| compound | unit cell, experimental |
|---|---|
| NOOsF6 (cubic) | a = 10.13 Å |
| MgPo (P63/mmc, NiAs type, 298 K) | a = 4.34 Å, c = 7.08 Å |
| Pt2Ce (Fd-3m, Cu2Mg type (C15)) | a = 7.71 Å |
| Ti5Si3 (hexagonal) | c = 5.14 Å |
| Cu (Fm-3m, fcc) | a = 3.61 Å |
| CsCuF3 (powder, hexagonal, 298 K) | a = 12.56 Å, c = 11.56 Å |
| Ba(Gd0.5Pa0.5)O3 (Fm-3m, (NH4)3FeF6 type ordered perovskite) | a = 8.77 Å |
| TiN (film, deposited at 380 C on steel) | a = 4.26 Å |
| ThC2 (α, monoclinic) | a = 6.69 Å, b = 4.24 Å, c = 6.74 Å |
| Ti0.945Ru0.055 (Im-3m, β (bcc)) | a = 3.25 Å |
| OsAsTe (arsenopyrite type, 298 K) | b = 6.31 Å |
| Ce (Fm-3m, α, fcc, phase stable below -150 C) | a = 4.85 Å |
| FeSe0.82 (P4/nmm, powder, tetragonal PbO-type) | a = 3.77 Å, c = 5.49 Å |
| ZnO (P63mc, film, wurtzite, epitaxial layer on ZnO, approximate, 298 K) | a = 3.25 Å, c = 5.21 Å |
| Ga3Ho (P63/mmc, δ, β-PuAl3 type) | c = 14.06 Å |
| GdCoO3 (orthorhombic, Pbnm setting) | a = 5.22 Å, b = 5.39 Å, c = 7.45 Å |
| TiNb2O7 | a = 11.93 Å, b = 3.81 Å, c = 20.44 Å |
| CaCl2 (orthorhombic) | a = 6.25 Å, b = 6.44 Å, c = 4.21 Å |
| TbTe (Fm-3m, NaCl type) | a = 6.1 Å |
| Nd3Fe62B14 (Im-3m, 298 K) | a = 12.35 Å |
| SmFe5.6Al6.4 (I4/mmm, ThMn12 type) | a = 8.71 Å, c = 5.01 Å |
| Nd(BrO3)3(H2O)9 (P63mc) | a = 11.73 Å, c = 6.76 Å |
| FeSb3 (Im-3, film, skutterudite, 298 K) | a = 9.24 Å |
| SrCu2Si2 (I4/mmm, ThCr2Si2 type) | a = 4.2 Å, c = 10 Å |